Experimental results

HfO2 (film, from UPS ionisation energy minus optical gap including band tails) by measurement -> electron affinity 1.85 eV
SiC (4H) by measurement -> electron affinity 3.55 eV
Ar (solid, 4.2 K) by measurement -> electron affinity -0.4 eV
Ge by measurement -> electron affinity 4.3 eV
Ar (solid, near triple point) by measurement -> electron affinity -0.3 eV
K2CsSb (cubic, p-type photocathode) by measurement -> electron affinity 1.1 eV
GaAs (approximate value) by measurement -> electron affinity 4.07 eV
SnO2 by measurement -> electron affinity 4.3 eV
SiC (P63mc, 6H) by measurement -> electron affinity 3.9 eV
SiO2 (amorphous, 298 K) by measurement -> electron affinity 1 eV
SrTiO3 (Nb-doped) by measurement -> electron affinity 4.1 eV
SiC (P63mc, (0001) face, 6H) by measurement -> electron affinity 3.3 eV
SiC (P63mc, 4H) by measurement -> electron affinity 3.55 eV
Cs3Sb (p-type photocathode) by measurement -> electron affinity 0.45 eV
SrTiO3 (n-type, Nb-doped) by measurement -> electron affinity 3.9 eV
Xe (solid, solid xenon, conduction band minimum relative to vacuum, approximate) by measurement -> electron affinity 0.45 eV
SiO2 (film, oxide on Si) by measurement -> electron affinity 0.95 eV
C (diamond, oxygen-terminated surface) by measurement -> electron affinity 1.7 eV
GaAs (F-43m, (110) face, zinc blende, cleaved in UHV) by measurement -> electron affinity 4 eV
Ga2O3 (C2/m, β, unintentionally doped) by measurement -> electron affinity 4 eV
Ar (solid, from V0, the conduction band bottom relative to vacuum, 6 K) by measurement -> electron affinity -0.4 eV
Cs2Te (p-type) by measurement -> electron affinity 0.2 eV
In0.53Ga0.47As (approximate) by measurement -> electron affinity 4.6 eV
InP by measurement -> electron affinity 4.35 eV
InP (cubic) by measurement -> electron affinity 4.4 eV
CuInSe2 (chalcopyrite, p-type) by measurement -> electron affinity 4.6 eV
TiO2 (from conduction band minimum versus vacuum) by measurement -> electron affinity 4.1 eV
Ge (300 K) by measurement -> electron affinity 4.01 eV
Se (amorphous, photoemission threshold minus gap) by measurement -> electron affinity 3.5 eV
In2O3 (approximate value) by measurement -> electron affinity 5 eV
CsAu by measurement -> electron affinity 1.4 eV
PbTe by measurement -> electron affinity 4.7 eV